## Mg (P63/mmc, hcp, mean over range, 273 to 373 K)
Measured results
heat capacity: 25 J/(mol K)

## Fe (approximate, at ordinary temperatures)
Measured results
heat capacity: 26 J/(mol K)

## Te (0.2 wt% Se impurity, 292 K)
Measured results
heat capacity: 25 J/(mol K)

## Cu0.58Ni0.42 (273 K)
Measured results
heat capacity: 26 J/(mol K)

## LiCl (Fm-3m, rock salt, 295 K)
Measured results
heat capacity: 48 J/(mol K)

## Sm (from polynomial fit against temperature, 298 K)
Measured results
heat capacity: 29 J/(mol K)

## Be3Al2Si6O18 (beryl)
Measured results
heat capacity: 450 J/(mol K)

## Ag1.88Te (nonstoichiometric, crushed under argon, 296.16 K)
Measured results
heat capacity: 83 J/(mol K)

## Cu0.656Zn0.344 (tabulated as constant-volume specific heat, 300 K)
Measured results
heat capacity: 24 J/(mol K)

## PbF2 (beta, 298.15 K)
Measured results
heat capacity: 74 J/(mol K)

## Mg
Measured results
heat capacity: 25 J/(mol K)

## Ti (purity above 99%, 296 K)
Measured results
heat capacity: 26 J/(mol K)

## C (graphite, industrial graphite)
Measured results
heat capacity: 8.5 J/(mol K)

## Mn3O4 (I41/amd, hausmannite, 298 K)
Measured results
heat capacity: 140 J/(mol K)

## S (native sulphur)
Measured results
heat capacity: 23 J/(mol K)

## Ga2O3 (C2/m, β, Ti-doped)
Measured results
heat capacity: 88 J/(mol K)